{"formula": "Pr (Cmcm, oC4-U type, to oP4-Pr type, 298 K)", "source": "experimental", "transition pressure [GPa]": 147}
{"formula": "KHSO4 (III, to II, 389.8 K)", "source": "experimental", "transition pressure [GPa]": 0.295}
{"formula": "HfO2 (to first high-pressure orthorhombic phase)", "source": "experimental", "transition pressure [GPa]": 5}
{"formula": "Mg1.78Fe0.22SiO4 (olivine, to beta-phase (orthorhombic distorted spinel), 1270 K)", "source": "experimental", "transition pressure [GPa]": 11.8}
{"formula": "CaSiO3 (Ca2SiO4 larnite + CaSi2O5 titanite assemblage, to perovskite, from two-phase assemblage of CaSiO3 bulk composition, 1873 K)", "source": "experimental", "transition pressure [GPa]": 14.6}
{"formula": "Ca (Im-3m, bcc, to primitive cubic)", "source": "experimental", "transition pressure [GPa]": 32}
{"formula": "Zr (ω, to bcc, 298 K)", "source": "experimental", "transition pressure [GPa]": 30}
{"formula": "Si (P63/mmc, hcp, to fcc, on pressure increase, 298 K)", "source": "experimental", "transition pressure [GPa]": 78}
{"formula": "LaFeO3 (Pnma, powder, orthorhombic perovskite, to orthorhombic Ibmm, continuous, approximate, 298 K)", "source": "experimental", "transition pressure [GPa]": 21}
{"formula": "BaTiO3 (ferroelectric, to paraelectric phase, bulk material)", "source": "experimental", "transition pressure [GPa]": 2}
{"formula": "BeS (ZnS type, to NaCl or NiAs type, coordination 4 to 6)", "source": "experimental", "transition pressure [GPa]": 51}
{"formula": "CaCO3 (R-3c, calcite (CaCO3-I), to CaCO3-II, 298 K)", "source": "experimental", "transition pressure [GPa]": 1.5}